Q: What activation energy of diffusion has been measured for SiO2 (for B)?
A: 3.58 eV.